Q: What magnetic order has been measured for Fe2CoGa?
A: ferromagnetic.

Q: What magnetic order has been measured for ErRh4B4 (tetragonal, moments in basal plane)?
A: ferromagnetic.

Task: give the experimental result for MnPS3 (exfoliated 2D crystals).
Answer: magnetic order antiferromagnetic

Task: give the experimental result for Co2TiO4 (Fd-3m, spinel, coexists with low-temperature spin-glass behaviour).
Answer: magnetic order ferrimagnetic

Task: give the experimental result for Cs2FeF5(H2O) (Cmcm).
Answer: magnetic order antiferromagnetic

Task: give the experimental result for CoF2 (tetragonal).
Answer: magnetic order antiferromagnetic

Q: What magnetic order has been measured for Nd0.5Sr0.5MnO3 (Imma, below about 150 K)?
A: antiferromagnetic.

Q: What magnetic order has been measured for UCoSn (P-62m, ZrNiAl type)?
A: ferromagnetic.

Q: What magnetic order has been measured for Ce7Ni3?
A: antiferromagnetic.

Task: give the experimental result for Fe2O3 (hematite, canted, small net magnetization).
Answer: magnetic order antiferromagnetic

Q: What magnetic order has been measured for ZnFe2O4 (spinel, below 8 K)?
A: antiferromagnetic.

Task: give the experimental result for Gd2BrC.
Answer: magnetic order ferromagnetic

Task: give the experimental result for NaFeF4 (powder, 4.2 K).
Answer: magnetic order antiferromagnetic

Task: give the experimental result for Cr0.997Os0.003.
Answer: magnetic order antiferromagnetic

Task: give the experimental result for U(Pt0.95Pd0.05)3 (long-range order).
Answer: magnetic order antiferromagnetic

Q: What magnetic order has been measured for Fe0.875S (pyrrhotite, NiAs type)?
A: ferrimagnetic.